Researchers measured GaAs (polycrystal, at 1030 nm, Se- or Te-doped, n~1e18 cm-3, 87 K) and found that its refractive index is 3.43.